Researchers measured Fe90Zr10 (amorphous, average per Fe atom) and found that its saturation moment per atom is 1.16 μB.
When Ni0.9Mn0.1 (disordered fcc, disordered, extrapolated to 0 K, approximate, 0 K) is measured, the saturation moment per atom is 0.8 μB.
When SmCo4BH2.5 is measured, the saturation moment per atom is 0.233 μB.
When CrS1.19 (P63/mmc, NiAs type) is measured, the saturation moment per atom is 0.0502 μB.
When MnSi (P213, B20, field-induced ferromagnetic state, not fully saturated) is measured, the saturation moment per atom is 0.2 μB.
When LiFe5O8 (absolute saturation, 0 K) is measured, the saturation moment per atom is 0.34 μB.
Researchers measured CoS2 and found that its saturation moment per atom is 0.31 μB.
Researchers measured Co2TiSn (Fm-3m, L2_1) and found that its saturation moment per atom is 0.482 μB.
Researchers measured CeFeNi4 and found that its saturation moment per atom is 0.503 μB.
When Li0.5Fe0.5Cr2O4 (spinel, 0 K) is measured, the saturation moment per atom is 0.0143 μB.
When YCo4B (from saturation magnetization, per Co atom, 4.2 K) is measured, the saturation moment per atom is 0.44 μB.
When Fe (at absolute zero) is measured, the saturation moment per atom is 2.22 μB.